Values from experiment

When GaAs (for Zn, 1273 K) is measured, the solid solubility is 4e+20 per cm³.
When Si (for Fe, 1253 K) is measured, the solid solubility is 2.7e+14 per cm³.
Researchers measured Si (for Au) and found that its solid solubility is 2e+17 per cm³.
When GaAs (maximum, for Li, 1323 K) is measured, the solid solubility is 4e+19 per cm³.
When Si (maximum, for Mn, 1598 K) is measured, the solid solubility is 3e+16 per cm³.
Researchers measured Si (for As, 1373 K) and found that its solid solubility is 1.5e+21 per cm³.
Researchers measured Si (for As, 1423 K) and found that its solid solubility is 1.8e+21 per cm³.
Researchers measured Si (float-zone silicon, equilibrium, at melting point, for C) and found that its solid solubility is 3.5e+17 per cm³.
Researchers measured Si (some tabulated values extrapolated from lower temperatures, for Cu, 1473 K) and found that its solid solubility is 1e+18 per cm³.
When Si (maximum, for Fe, 1598 K) is measured, the solid solubility is 3e+16 per cm³.
When Si (total Ag, including trapped atoms, for Ag, 1458 K) is measured, the solid solubility is 2.1e+15 per cm³.
Researchers measured SiC (solubility limit, for In) and found that its solid solubility is 9.5e+16 per cm³.
When SiC (maximum, doped during sublimation growth, for Ta) is measured, the solid solubility is 2.4e+17 per cm³.
Researchers measured Si (for P, 1373 K) and found that its solid solubility is 1.5e+21 per cm³.
Researchers measured SiC (solubility limit, for Al) and found that its solid solubility is 2e+21 per cm³.
Researchers measured InAs (Zn and Se together, Zn/Se = 3:1, for Zn+Se, 973 K) and found that its solid solubility is 1.9e+20 per cm³.
When Ge (for Sb, 1138 K) is measured, the solid solubility is 1e+19 per cm³.
When Si (approximate solid-solubility limit, for Sb) is measured, the solid solubility is 4e+19 per cm³.
When SiC (growth on (0001) face, for Ga, 2573 K) is measured, the solid solubility is 1.2e+19 per cm³.
Researchers measured InAs (for Se, 973 K) and found that its solid solubility is 1.4e+20 per cm³.
Researchers measured Ge (for Sb, 1073 K) and found that its solid solubility is 1.5e+19 per cm³.
Researchers measured GaAs (maximum, for Si) and found that its solid solubility is 2e+20 per cm³.
When Si (for P, 1373 K) is measured, the solid solubility is 1.1e+21 per cm³.
When PbTe (maximum, excess Pb over stoichiometry, approximate temperature, for Pb, 1048 K) is measured, the solid solubility is 3.3e+18 per cm³.